Experimental results

Li (Fm-3m, γ, fcc, low temperature, induced by cold work) | experimental | unit cell a = 4.388 Å
W2N (powder, β, fcc W sublattice, at homogeneity limit, composition approximate) | experimental | unit cell a = 4.118 Å
Ti4AlN3 (413 MAX phase) | experimental | unit cell a = 2.988 Å, c = 23.372 Å
Y5S7 (monoclinic) | experimental | unit cell a = 12.67 Å, b = 3.81 Å, c = 11.45 Å
SiO2 (α-tridymite) | experimental | unit cell a = 9.91 Å, b = 17.18 Å, c = 81.78 Å
RhSb (MnP type) | experimental | unit cell a = 5.972 Å, b = 3.862 Å, c = 6.324 Å
GeV4S8 (cubic) | experimental | unit cell a = 9.655 Å
Eu2O3 (B-type monoclinic) | experimental | unit cell a = 14.123 Å, b = 3.605 Å, c = 8.813 Å
TiCl2 (C6) | experimental | unit cell a = 3.561 Å, c = 5.875 Å
Nb5Sb4 | experimental | unit cell a = 10.314 Å, c = 3.557 Å
FeNi3 (Fm-3m, cubic) | experimental | unit cell a = 3.556 Å
SiC (P63mc, 4H) | experimental | unit cell a = 3.073 Å, c = 10.115 Å
Li3Bi (Fm-3m, BiF3 type) | experimental | unit cell a = 6.721 Å
UCo5.3 (rhombohedral) | experimental | unit cell a = 4.76 Å, c = 36.49 Å
GaSe (hexagonal, c = 15.9 A polytype) | experimental | unit cell a = 3.754 Å, c = 15.945 Å
UGaNi (P-62m, Fe2P type, 298 K) | experimental | unit cell c = 4.016 Å